Laboratory data

When C (graphite, isosteric heat, zero coverage, for CH4, 130 K) is measured, the heat of adsorption is 12 kJ/mol.
Researchers measured W ((110) face, single W adatom binding energy, derived from desorption field with work function 5.5 eV, for W) and found that its heat of adsorption is 513 kJ/mol.
Researchers measured Mo (chemisorption, for O2) and found that its heat of adsorption is 722 kJ/mol.
When Pt ((110) face, unreconstructed (1x1) surface, extrapolated to zero coverage, for CO, 300 K) is measured, the heat of adsorption is 220 kJ/mol.